The forbidden gap is 0 eV for V3Ge2 and 2.0 eV for Cu3V2O8.